Reported measurements

MnSi | experimental | formation enthalpy -59 kJ/mol
ZnBr2 (298.15 K) | experimental | formation enthalpy -329 kJ/mol
Ge2Sb2Te5 (layered tetradymite-like, silver-saturated, extrapolated from 455-505 K, 298 K) | experimental | formation enthalpy -96 kJ/mol
AlI3 | experimental | formation enthalpy -301 kJ/mol
Sb2Se3 (298.15 K) | experimental | formation enthalpy -129 kJ/mol
MgAl2O4 (Fd-3m, spinel, assessed for consistency with phase equilibria, 298 K) | experimental | formation enthalpy -2300 kJ/mol
B2O3 (from combustion enthalpy of the element) | experimental | formation enthalpy -1270 kJ/mol
SrF2 (298.15 K) | experimental | formation enthalpy -1220 kJ/mol